Measured properties

Experiment gives C (Fd-3m, (110) face, diamond, Type I, along [001]) a Knoop hardness of 106 GPa.

Experiment gives SiC a Knoop hardness of 29 GPa.